Reported measurements

CaCl2(H2O)6 | measured | melting point 28.5 °C
CeO2 | measured | melting point 2730 °C
NaOH(H2O)3.5 | measured | melting point 15.4 °C
Y2O3 (in air at 21.5 mm Hg) | measured | melting point 2410 °C
NiBe | measured | melting point 1471 °C
Tc (hcp) | measured | melting point 2170 °C
TlVF4 (incongruent) | measured | melting point 855 °C
CoFe2O4 | measured | melting point 1600 °C
Na6Ca(CO3)(H2O)2Si6Al6O24 (P63, cancrinite) | measured | melting point 1190 °C
ReSi (approximate) | measured | melting point 1900 °C
NaAlSiO4 (carnegieite (high, cubic)) | measured | melting point 1526 °C
Al2O3 (polycrystal, commercial fiber, >99 wt% Al2O3) | measured | melting point 2045 °C